TiO1.985 (rutile, oxygen-deficient, in 0.25 atm oxygen) by measurement -> melting point 2133 K
CdGeP2 (I-42d, chalcopyrite) by measurement -> melting point 1073 K
WC by measurement -> melting point 3170 K
Na2Te4O9 by measurement -> melting point 743 K
WO3 by measurement -> melting point 1744 K
Cu (freezing point, relative to Au point at 1337.58 K) by measurement -> melting point 1358 K
Mn3O4 (cubic) by measurement -> melting point 1837 K
Zn2Zr (fcc) by measurement -> melting point 1454 K
P2O4 by measurement -> melting point 370 K
Li (7Li-enriched, extrapolated to 1 bar) by measurement -> melting point 453.76 K
H2 (solid, para hydrogen) by measurement -> melting point 13.8 K
Ca3Sb2 by measurement -> melting point 1620 K
Ta4HfC5 by measurement -> melting point 4263 K
In (A6) by measurement -> melting point 430 K
FePt (approximate value) by measurement -> melting point 1830 K
MoO3 by measurement -> melting point 1063 K
GaSb (F-43m, sphalerite) by measurement -> melting point 980 K
Th by measurement -> melting point 2031 K
FeCl2 by measurement -> melting point 954 K
ZnS (P63mc, wurtzite, under inert gas pressure to prevent decomposition) by measurement -> melting point 2103 K
Gd2O3 by measurement -> melting point 2619 K
CrSi2 (hexagonal) by measurement -> melting point 1844 K
KBr (Fm-3m, NaCl structure) by measurement -> melting point 1006 K
RbNbCl6 by measurement -> melting point 653 K
O2 (solid) by measurement -> melting point 54.4 K
TlSe by measurement -> melting point 607 K
SiO2 (α-quartz, approximate) by measurement -> melting point 1673 K
AuPb3 (incongruent) by measurement -> melting point 490 K
ZnTe (F-43m, sphalerite) by measurement -> melting point 1568 K
XeO4 (solid) by measurement -> melting point 237.3 K
Pu (ε, bcc) by measurement -> melting point 910 K
PuBr3 by measurement -> melting point 954.15 K